SN (polymeric (SN)x, along b) was studied experimentally, and its plasma energy equals 4.6 eV.
As measured, NbSi2 is found to have a plasma energy of 2.3 eV.
TiSi2 was studied experimentally, and its plasma energy equals 4.2 eV.
Au was studied experimentally, and its plasma energy equals 8.9 eV.